- Mg2Ni: unit cell (experimental) a = 5.205 Å, c = 13.236 Å
- Nb0.510N0.490 (Fm-3m, film, B1 (NaCl type)): unit cell (experimental) a = 4.394 Å